In the laboratory, InP (direct gap) shows a temperature slope of the gap of -0.29 meV/K. In the laboratory, InP (gap at the Γ point) shows a temperature slope of the gap of -0.29 meV/K. In the laboratory, LiNbO3 (from shift of absorption edge, optical absorption) shows a temperature slope of the gap of -0.65 meV/K. In the laboratory, In2O3 (cubic) shows a temperature slope of the gap of -0.77 meV/K. In the laboratory, Hg0.8Cd0.2Te (from intrinsic absorption spectra, optical absorption) shows a temperature slope of the gap of 0.31 meV/K. According to lab measurements, ZnS has a temperature slope of the gap of -0.47 meV/K. According to lab measurements, AlAs (F-43m, zincblende, 300 K) has a temperature slope of the gap of -0.4 meV/K. According to lab measurements, CdTe (F-43m, sphalerite) has a temperature slope of the gap of -0.3 meV/K. In the laboratory, CdTe shows a temperature slope of the gap of -0.4 meV/K. According to lab measurements, AlAs (300 K) has a temperature slope of the gap of -0.4 meV/K. In the laboratory, ZnTe (direct gap) shows a temperature slope of the gap of -0.5 meV/K. According to lab measurements, InP (F-43m, zincblende, direct gap, below room temperature, absorption) has a temperature slope of the gap of -0.29 meV/K. In the laboratory, SiC (P63mc, 6H, linear fit above 300 K) shows a temperature slope of the gap of -0.33 meV/K. In the laboratory, Si (undoped, relaxed; linear fit valid from 275 K up) shows a temperature slope of the gap of -0.273 meV/K. In the laboratory, P (violet, 300 K) shows a temperature slope of the gap of -0.3 meV/K. According to lab measurements, Ge (optical gap) has a temperature slope of the gap of -0.44 meV/K. According to lab measurements, Ga2Se3 (β, from exciton and photoluminescence peak shifts, exciton absorption and photoluminescence) has a temperature slope of the gap of -0.5 meV/K. According to lab measurements, CdS (P63mc, wurtzite, at Gamma) has a temperature slope of the gap of -0.5 meV/K. According to lab measurements, CdTe (300 K) has a temperature slope of the gap of -0.41 meV/K. In the laboratory, InSb (100 to 300 K) shows a temperature slope of the gap of -0.29 meV/K. In the laboratory, Ag2Ga2SiSe6 (100 to 300 K) shows a temperature slope of the gap of -0.85 meV/K. According to lab measurements, LiNbO3 (one of two values reported, absorption edge shift) has a temperature slope of the gap of -0.65 meV/K. In the laboratory, Bi2Te3 shows a temperature slope of the gap of -0.09 meV/K. According to lab measurements, CdS (from shift of free exciton ground-state peaks, photoconductivity spectra, 77 to 300 K) has a temperature slope of the gap of -0.3 meV/K.